| composition | unit cell, measured |
|---|---|
| Ti5P3 (Mn5Si3 type, P-rich) | a = 7.234 Å, c = 5.09 Å |
| Nb2O5 (α, monoclinic) | a = 21.34 Å, b = 3.816 Å, c = 19.47 Å |
| V3Ga (Pm-3n, A15) | a = 4.82 Å |
| Nb4Fe4Si7 (I4/mmm, Co4Zr4Ge7 type) | a = 12.652 Å, c = 4.981 Å |
| Tl3Zr1.4Sn1.6Te6 (trigonal) | a = 4.344 Å, c = 23.43 Å |
| VO2 (monoclinic) | a = 5.752 Å, b = 4.538 Å, c = 5.383 Å |
| K4Na4Al8Si8O32(H2O)10 (amicite) | a = 10.226 Å, b = 10.422 Å, c = 9.884 Å |
| LiZnSbO4 (spinel, Li on tetrahedral sites) | a = 8.55 Å |
| (NH4)2CuBr4(H2O)2 (P42/mnm, H4_1 (K2CuCl4(H2O)2 type)) | a = 7.98 Å, c = 8.41 Å |
| La0.7Ba0.3TiO3 (powder, orthorhombic perovskite, Ibmm) | a = 5.588 Å, b = 5.589 Å, c = 7.913 Å |
| PbBi6Te10 (rhombohedral) | a = 4.401 Å, c = 102.538 Å |
| TaFe2 (hexagonal) | a = 4.81 Å, c = 7.85 Å |
| BaLaB9O16 (monoclinic, C-centred) | a = 13.697 Å, b = 7.907 Å, c = 16.315 Å |
| CdSe0.65Te0.35 (F-43m, powder, sphalerite) | a = 6.23 Å |
| EuNi4B (P6/mmm, 298 K) | a = 4.989 Å, c = 6.947 Å |
| Ca3Co4O9 (misfit-layered monoclinic, CoO2 subsystem of incommensurate structure) | b = 2.824 Å |
| K0.66Sn4.82Bi11.18Se22 (monoclinic) | a = 15.777 Å, b = 4.167 Å, c = 17.358 Å |
| Cs2VF6 (P63mc, hexagonal K2MnF6 type) | a = 6.28 Å, c = 10.08 Å |
| CaNaPO4 (β-K2SO4 type) | a = 6.83 Å |
| Ba0.95Ca0.05Ti0.95Sn0.05O3 (orthorhombic perovskite, coexists with tetragonal phase, 298 K) | a = 3.982 Å, b = 5.657 Å, c = 5.672 Å |
| S (face-centered orthorhombic, 293 K) | a = 10.5 Å, b = 12.95 Å, c = 24.6 Å |
| Nd(CO3)(OH) (P-62c, hydroxylbastnäsite) | a = 7.191 Å, c = 9.921 Å |
| DyPdIn (P-62m, Fe2P type) | a = 7.638 Å, c = 3.77 Å |
| ZrO2 (P42/nmc, tetragonal, fluorite-type cell) | a = 5.094 Å, c = 5.177 Å |